As measured, Al2O3 (average elastic modulus) is found to have a Young's modulus of 380 GPa.